CaTiO3 (perovskite, idealised pseudocubic cell; true cell orthorhombic below 900 C) | experimental | unit cell a = 3.83 Å
S (orthorhombic, 298 K) | experimental | unit cell a = 10.437 Å, b = 12.846 Å, c = 24.37 Å
MgCNi3 (perovskite, cubic or pseudocubic perovskite cell) | experimental | unit cell a = 3.812 Å
RhSi (B31) | experimental | unit cell c = 6.36 Å
LaAlO3 (rhombohedral perovskite, hexagonal axes) | experimental | unit cell a = 5.36 Å, c = 13.11 Å
AuCd (orthorhombic Cmcm, 77 K) | experimental | unit cell a = 3.116 Å, b = 4.89 Å, c = 4.779 Å
Rh5Si3 (Rh5Ge3 type) | experimental | unit cell a = 5.317 Å, b = 10.131 Å, c = 3.895 Å
Ce0.8Y0.2PdAl (P-62m, ZrNiAl type, 298 K) | experimental | unit cell a = 7.202 Å, c = 4.198 Å
NpBi (Fm-3m, NaCl type) | experimental | unit cell a = 6.37 Å
SiO2 (tridymite (orthorhombic, 100-400 °C), 493 K) | experimental | unit cell a = 8.74 Å, b = 5.04 Å, c = 8.24 Å
ZrCoGe2 (I4/mmm, TiNiSi2 type, tetragonal) | experimental | unit cell a = 13.2 Å, c = 5.23 Å
PrNi3Ga2 (HoNi2.6Ga2.4 type) | experimental | unit cell a = 8.82 Å, c = 4.152 Å
C60 (fcc fullerite, polymerized, quenched from 9.5 GPa, 700 K) | experimental | unit cell a = 12.6 Å
Eu5Sn3S12 (orthorhombic Pm2_1b) | experimental | unit cell a = 3.924 Å, b = 11.509 Å, c = 20.219 Å
Ag2Te (Fm-3m, cubic high-temperature) | experimental | unit cell a = 6.57 Å
(ZrO2)0.97(Y2O3)0.03 (powder, tetragonal, annealed at 1200 °C) | experimental | unit cell a = 3.607 Å, c = 5.173 Å